{"formula": "Pb3Fe2MoO9 (cubic perovskite)", "source": "experimental", "unit cell": "a = 3.994 Å"}
{"formula": "GeBi2Te4 (trigonal)", "source": "experimental", "unit cell": "a = 4.322 Å"}
{"formula": "KNiF3 (Pm-3m, powder, perovskite, 298 K)", "source": "experimental", "unit cell": "a = 4.013 Å"}
{"formula": "Br2 (solid)", "source": "experimental", "unit cell": "a = 4.49 Å, b = 6.68 Å, c = 8.74 Å"}
{"formula": "Mn0.25TaS2 (293 K)", "source": "experimental", "unit cell": "a = 6.645 Å, c = 12.552 Å"}
{"formula": "CeGeO4 (scheelite type)", "source": "experimental", "unit cell": "c = 11.167 Å"}
{"formula": "RuBr3 (powder, hexagonal)", "source": "experimental", "unit cell": "a = 12.924 Å, c = 5.86 Å"}
{"formula": "CeSF (P4/nmm, powder, PbFCl type)", "source": "experimental", "unit cell": "a = 4 Å"}
{"formula": "K2RhF6 (trigonal)", "source": "experimental", "unit cell": "a = 5.74 Å, c = 4.65 Å"}
{"formula": "BiTeI (P3)", "source": "experimental", "unit cell": "a = 4.346 Å, c = 6.835 Å"}
{"formula": "Si (face-centered cubic)", "source": "experimental", "unit cell": "a = 5.43 Å"}
{"formula": "BiFeO3 (film, monoclinic MA, pseudocubic cell, strained epitaxial film on (100) SrTiO3)", "source": "experimental", "unit cell": "a = 3.903 Å, b = 3.903 Å, c = 4.075 Å"}